Reported measurements

Experiments find that Ag8SiSe6 (cubic, calculated from X-ray cell, 298 K) has a density of 7.06 g/cm³. Experiments find that Sn (Fd-3m, α, diamond, low-temperature phase, actual measurement temperature unclear) has a density of 5.76 g/cm³. Experiment gives La4Si2O7Se3 (tetragonal, calculated from X-ray cell) a density of 5.753 g/cm³. Experiment gives Th3Si2 (tetragonal, theoretical (X-ray) density) a density of 9.75 g/cm³. Experiment gives MnCO3 (R-3c, rhodochrosite, pure composition) a density of 3.7 g/cm³. Experiments find that PbO has a density of 9.53 g/cm³. Experiments find that Eu (bcc) has a density of 5.234 g/cm³. Experiments find that CeB4 has a density of 5.734 g/cm³. Experiment gives Si3N4 (ceramic) a density of 3.21 g/cm³. Experiments find that UO2.005 has a density of 10.95 g/cm³. Experiment gives N2O5 (hexagonal, 288 K) a density of 2.05 g/cm³. Experiments find that Pb4FeSb6S14 (jamesonite, specific gravity of mineral, 298 K) has a density of 5.63 g/cm³. Experiment gives CaSO4 (anhydrite, mineral specific gravity) a density of 2.97 g/cm³. Experiment gives Rb2In4O7 (P-31m, calculated from X-ray cell) a density of 6.13 g/cm³. Experiments find that Pb9Sb22S42 (zinkenite, hexagonal, calculated from X-ray cell) has a density of 5.34 g/cm³. Experiment gives Cs2Hg3Sn2S8 (triclinic, from X-ray cell) a density of 5.207 g/cm³.